Values from experiment

[measured] CsGa(SO4)2(H2O)12 (Pa-3, H4_13): density = 2.133 g/cm³
[measured] Cu2MgSnSe4 (polycrystal, tetragonal, calculated from X-ray cell): density = 5.197 g/cm³
[measured] Ni2Si (θ, hexagonal, high-temperature): density = 7.91 g/cm³
[measured] MgH(AsO4)(H2O)7 (roesslerite): density = 1.94 g/cm³